Researchers measured ZnTe (T to 0 limit, from fit to heat capacity data, calorimetric) and found that its Debye temperature is 220 K.